Experiment gives CrNbO4 (ceramic, at 4 GHz) a static permittivity of 22.

Experiments find that TlBr has a static permittivity of 30.

Experiment gives LiIO3 (Z-cut, free, along c) a static permittivity of 6.

Experiments find that Mg2SiO4 (ceramic, forsterite, at 1 MHz, substrate ceramic) has a static permittivity of 6.

Experiment gives K0.5Na0.5Nb0.7Ta0.3O3 (film, at 1 MHz, electrophoretic thick film sintered at 1000 C, 298 K) a static permittivity of 320.

Experiments find that BaTiO3 (ceramic, perovskite, maximum versus grain size, about 0.8 to 1.1 um grains) has a static permittivity of 5000.

Experiment gives ZnSnAs2 (300 K) a static permittivity of 16.

Experiment gives AgInTe2 (along c) a static permittivity of 7.7.

Experiments find that Ba3ZnTa2O9 (microwave, about 2 GHz) has a static permittivity of 29.

Experiment gives CaMg(CO3)2 (dolomite, along c) a static permittivity of 6.8.

Experiment gives KCl (sylvite, natural mineral) a static permittivity of 4.7.

Experiments find that RbHSO4 (epsilon33 component, at 100 kHz, 298 K) has a static permittivity of 10.

Experiment gives Cr2O3 (microwave frequency) a static permittivity of 10.

Experiment gives Ba3La2Ti2Nb2O15 (ceramic, at 5 GHz) a static permittivity of 50.

Experiments find that La5CrTi3O15 (ceramic, A5B4O15-type cation-deficient hexagonal perovskite, microwave frequency, sintered at 1650 C for 2 h) has a static permittivity of 35.

Experiment gives Al2O3 (ceramic, 99.5% purity) a static permittivity of 9.9.

Experiments find that Al2O3 (R-3c, sapphire, 10^4 to 9x10^9 Hz, along c, 293 K) has a static permittivity of 12.

Experiment gives Yb2BaNiO5 (ceramic, microwave frequency) a static permittivity of 9.1.

Experiments find that CdS (P63mc, wurtzite) has a static permittivity of 9.7.

Experiment gives PbZr0.965Ti0.035O3 (ceramic, doped with 1 mol% Nb2O5) a static permittivity of 315.

Experiment gives ZnFe2O4 (α) a static permittivity of 43.

Experiments find that Bi0.5Pb0.5Sc0.5Ti0.5O3 (film, rhombohedral perovskite, 1000 nm epitaxial (001) film, 298 K) has a static permittivity of 800.

Experiments find that Ho2O3 (polycrystal, 298 K) has a static permittivity of 13.

Experiment gives Si (face-centered cubic, 500 Hz to 30 MHz) a static permittivity of 12.